Laboratory data

formula, source, refractive index
"Cs2Mn(SO4)2(H2O)6 (P21/c, at 656.3 nm, Tutton salt, greatest principal value, 298 K)", lab-measured, 1.4999
"CsNO3 (at 589 nm, in the basal plane, 298 K)", lab-measured, 1.55